Reported measurements

## Co2SiO4 (olivine)
Lab-measured results
heat of fusion: 103 kJ/mol

## AlBr3
Lab-measured results
heat of fusion: 11.3 kJ/mol

## LiF
Lab-measured results
heat of fusion: 25.94 kJ/mol

## B
Lab-measured results
heat of fusion: 50.21 kJ/mol

## Ga2O3
Lab-measured results
heat of fusion: 100 kJ/mol

## Sr3(PO4)2
Lab-measured results
heat of fusion: 77.4 kJ/mol

## CuCN
Lab-measured results
heat of fusion: 11.3 kJ/mol

## CaBr2
Lab-measured results
heat of fusion: 28.9 kJ/mol

## SnI4
Lab-measured results
heat of fusion: 19.2 kJ/mol

## PbI2
Lab-measured results
heat of fusion: 24.98 kJ/mol

## K2HPO4(H2O)6 (congruent melting)
Lab-measured results
heat of fusion: 30.7 kJ/mol

## Li2CO3
Lab-measured results
heat of fusion: 42 kJ/mol